Values from experiment

Task: give the experimental result for Ba0.6K0.4BiO3 (approximate).
Answer: superconducting temperature 30 K